Values from experiment

[measured] GaAs (p-type, Zn-doped 3.4e19 cm-3, for Mn, 1223 to 1373 K): activation energy of diffusion = 1.2 eV